Experimental results

| compound | electronic permittivity, lab-measured |
|---|---|
| ZnO (square of refractive index) | 4 |
| InSe (β, in the basal plane, 298 K) | 6.7 |
| KI (Fm-3m, NaCl structure, 290 K) | 2.65 |
| CuI | 4.84 |
| CdCr2Se4 (295 K) | 11 |
| KCl (at 5 K or lower, 5 K) | 2.2 |
| PbF2 (Fm-3m, fluorite, approximate value) | 2.9 |
| CuGeO3 (axis labelled y in source, along y) | 3 |
| KCl | 2.13 |
| SnTe (Fm-3m, 8e+20 carriers per cm³, NaCl type, p-type, Drude fit, 77 K) | 35.9 |
| CdS (P63mc, wurtzite, in the basal plane) | 5.17 |
| CuBr (zincblende) | 4.4 |
| LiNbO3 (at 1060 nm, square of refractive index at 1.06 um) | 4.5 |
| LiF (table mostly at 300 K) | 1.9 |
| GaP | 9.084 |
| CsCl (from n squared) | 2.6 |
| Eu2O3 (square of refractive index) | 4.4 |
| InP (cubic) | 9.6 |
| CdCr2Se4 (80 K) | 11.3 |
| NaF | 1.75 |
| Sn (α, 300 K) | 24 |
| LiBr (4 K) | 3.17 |
| LiBr (Fm-3m, NaCl type) | 3.17 |
| LiBr | 3.04 |
| C (diamond, square of refractive index) | 5.85 |
| NH4Cl (Pm-3m, CsCl type) | 2.62 |
| Dy2O3 (film, optical-region permittivity, evaporated thin film, amorphous or polycrystalline) | 3.42 |
| CdTe | 7.13 |
| HgTe (300 K) | 15.2 |
| MoS2 (2H, along c) | 6.25 |
| Se (amorphous, 298 K) | 6.6 |
| PbTe (Fm-3m, rock salt, 298 K) | 32 |